Measured properties

Cu0.666Sb0.334 (polycrystal, γ, for Sb, 663 K) by measurement -> diffusion coefficient 2.7e-09 cm²/s
GaAs (Zn-doped, for Sn, 1323 K) by measurement -> diffusion coefficient 5e-13 cm²/s
Cu2S (α, for Cu, 693 K) by measurement -> diffusion coefficient 9.4e-06 cm²/s
Zr (P63/mmc, α, for Cu, along c, 1105 K) by measurement -> diffusion coefficient 3.4e-08 cm²/s
Fe0.087Mn2.913O4 (spinel, self-diffusion, in air, for Mn, 1593 K) by measurement -> diffusion coefficient 8.4e-10 cm²/s
Fe (bcc, for Cr, 1183 K) by measurement -> diffusion coefficient 6e-11 cm²/s
La0.9Sr0.1CoO3 (tracer diffusion, for O, 1073 K) by measurement -> diffusion coefficient 1.99e-10 cm²/s
Fe (Im-3m, polycrystal, α, ferromagnetic, for Au, 972.1 K) by measurement -> diffusion coefficient 9.58e-14 cm²/s
Si (for In, 1373 K) by measurement -> diffusion coefficient 8e-14 cm²/s
MnO (oxygen partial pressure 1e-16 atm, for Mn, 1273 K) by measurement -> diffusion coefficient 1e-10 cm²/s
CdTe (approximate, from diffusion lengths of 2-10 nm, for Au, 298 K) by measurement -> diffusion coefficient 1.4e-21 cm²/s
Ti0.9610Mo0.0045Zr0.0345 (Im-3m, bcc, ternary interdiffusion, main coefficient ZrZr, Ti as solvent, for Zr, 1373 K) by measurement -> diffusion coefficient 8.29e-09 cm²/s
LiNbO3 (Li2O out-diffusion in vacuum, for Li, along c, 1373 K) by measurement -> diffusion coefficient 1.5e-09 cm²/s
Ag0.45Cu0.55I (for Cu, 613 K) by measurement -> diffusion coefficient 1.3e-05 cm²/s
Na (approximate value, for Au, 290 to 294 K) by measurement -> diffusion coefficient 7e-06 cm²/s
Ag0.892Cd0.108 (partial (intrinsic) coefficient in concentration gradient, for Ag, 1086.6 K) by measurement -> diffusion coefficient 1.67e-09 cm²/s
Si (for As, 1429 K) by measurement -> diffusion coefficient 1e-13 cm²/s
CeO2 (film, chemical diffusion coefficient, for Li) by measurement -> diffusion coefficient 5.2e-13 cm²/s
Au0.0748Cu0.9252 (polycrystal, for Au, 1133 K) by measurement -> diffusion coefficient 2.4e-10 cm²/s
SrTiO3 (chemical diffusion coefficient of oxygen vacancies, Fe-doped, acceptors 5.6e18 cm-3, for O, 1273 K) by measurement -> diffusion coefficient 0.0004 cm²/s
Si (for P, 1473 K) by measurement -> diffusion coefficient 2e-12 cm²/s
Ti (β, for O, 1223 K) by measurement -> diffusion coefficient 1.6e-07 cm²/s
Fe (Fm-3m, austenite, 0.22 wt% C in austenite, for C, 1273 K) by measurement -> diffusion coefficient 2.7e-07 cm²/s
Al2O3 (polycrystal, undoped, oxygen fugacity about 1e4 Pa, for Al, 1623 K) by measurement -> diffusion coefficient 7e-14 cm²/s
Si (for Au, 873 K) by measurement -> diffusion coefficient 4e-10 cm²/s
Ni (hydrogen from H2 gas, dilute, for H, 438 K) by measurement -> diffusion coefficient 1.05e-07 cm²/s
Ge (for P, 923 K) by measurement -> diffusion coefficient 6.5e-14 cm²/s
CdSe (interdiffusion, Te fraction up to 0.01, saturated Cd pressure, for Te, 1073 K) by measurement -> diffusion coefficient 5.4e-13 cm²/s
Cu0.95Au0.05 (intrinsic diffusivity in concentration gradient, for Au, 1133 K) by measurement -> diffusion coefficient 2.4e-10 cm²/s
Si (for Li, 1473 K) by measurement -> diffusion coefficient 1.3e-05 cm²/s
Fe (from pure Sn, for Sn, 1323 K) by measurement -> diffusion coefficient 3.9e-09 cm²/s
Fe (ferrite, ferromagnetic state, for Mn, 923 K) by measurement -> diffusion coefficient 3.32e-14 cm²/s